Values from experiment

- Mg (mean, mostly over 0-100 C): linear thermal expansion coefficient (lab-measured) 26 10⁻⁶/K
- HfMo2O8 (powder, monoclinic (β), along a): linear thermal expansion coefficient (lab-measured) 1.3 10⁻⁶/K
- Ti0.389Zr0.611 (well-annealed alloy, provisional value, 293 K): linear thermal expansion coefficient (lab-measured) 6.8 10⁻⁶/K
- ScB2 (hexagonal): linear thermal expansion coefficient (lab-measured) 10 10⁻⁶/K
- CaO (ceramic, not stated whether mean up to T, 1773 K): linear thermal expansion coefficient (lab-measured) 15 10⁻⁶/K
- ThO2 (293 K): linear thermal expansion coefficient (lab-measured) 7.2 10⁻⁶/K
- Si (Fd-3m, diamond structure, 80 K): linear thermal expansion coefficient (lab-measured) -0.48 10⁻⁶/K
- TiC (Fm-3m, NaCl type, 298 to 1273 K): linear thermal expansion coefficient (lab-measured) 7.7 10⁻⁶/K